Measured properties

When Pb0.94Cd0.06TiO3 (cubic, average bulk (volume) coefficient, 773 to 973 K) is measured, the volume thermal expansion coefficient is 37 10⁻⁶/K.

When MgO (periclase, 298 K) is measured, the volume thermal expansion coefficient is 31 10⁻⁶/K.

When KBr (194 to 273 K) is measured, the volume thermal expansion coefficient is 110 10⁻⁶/K.

When Ge (powder, equation-of-state fit) is measured, the volume thermal expansion coefficient is 18 10⁻⁶/K.